In the laboratory, Tl2Sn2S5 (C2/c, X-ray density) shows a density of 5.73 g/cm³.